Values from experiment

According to lab measurements, Al2Er3 (P42/mnm) has a unit cell of a = 8.132 Å, c = 7.504 Å.